Reported measurements

Experiment gives EuB6 (Pm-3m, CaB6 type, for B-B) a bond length of 1.73 Å.
Experiment gives Eu5Sn3S12 (Pmc21, shortest bond at Sn(2) site, for Sn-S) a bond length of 2.476 Å.